Researchers measured In (tetragonal, 293 K) and found that its unit cell is a = 4.59 Å, c = 4.94 Å.
Researchers measured Na3CuSnSe4 (alternative monoclinic cell, separate determination) and found that its unit cell is a = 6.91 Å, b = 10.32 Å, c = 14.8 Å.
Researchers measured Mn3Ni2Si (Fd-3m, eta (unfilled Ti2Ni type)) and found that its unit cell is a = 10.76 Å.
When Tm2O3 (Ia-3, D5_3 (bixbyite type)) is measured, the unit cell is a = 10.52 Å.
When K0.5Na0.5AlSi3O8 (powder, high-temperature monoclinic alkali feldspar, synthetic) is measured, the unit cell is a = 8.39 Å, b = 12.99 Å, c = 7.16 Å.
When CuCrS2 (R3m) is measured, the unit cell is a = 3.49 Å, c = 18.87 Å.
When NaCo(H2O)2(BP2O8)(H2O) (hexagonal) is measured, the unit cell is c = 15.83 Å.
Researchers measured Mn3O3.901 (hausmannite (tetragonally distorted spinel), face-centred spinel-type cell, oxygen-deficient, 298 K) and found that its unit cell is a = 8.15 Å, c = 9.46 Å.
When NpI3 (PuBr3 type) is measured, the unit cell is a = 14.01 Å, b = 4.3 Å, c = 9.94 Å.
When AlPO4 (monoclinic, 473 K) is measured, the unit cell is a = 5.08 Å, b = 5.07 Å, c = 8.3 Å.
When Sr10(OH)2(PO4)6 (apatite) is measured, the unit cell is a = 9.74 Å, c = 7.2 Å.
Researchers measured Rb3P7 (Fm-3m, plastic, cF40, 293 K) and found that its unit cell is a = 10.82 Å.